Experiments find that AgBi1.6Te2 (at 486 nm, volynskite) has a reflectance of 55.2 %. Experiment gives PbHgCu3BiSe5 (at 580 nm, petrovicite, R2, polished section) a reflectance of 46.2 %. Experiments find that PbS (at 486.2 nm) has a reflectance of 47 %. Experiments find that Cu9S5 (at 546 nm, digenite, natural mineral, polished section) has a reflectance of 21.9 %. Experiments find that Mo (at 10600 nm) has a reflectance of 98 %. Experiment gives AuAgTe4 (at 540 nm, sylvanite, maximum) a reflectance of 61 %. Experiments find that Ag3AsS3 (at 540 nm, proustite, minimum) has a reflectance of 30 %. Experiments find that Ag3Sb (at 589 nm, dyscrasite, natural mineral, polished section) has a reflectance of 65.7 %.